Experimental results

Experiments find that SiO2 (amorphous, film, Sb2O5 vapour source in O2 + N2, Sb about 5e19 cm-3, for Sb) has an activation energy of diffusion of 8.75 eV.
Experiments find that Fe (dilute, paramagnetic range below 911 C, for Ni, 1033 to 1184 K) has an activation energy of diffusion of 2.4939 eV.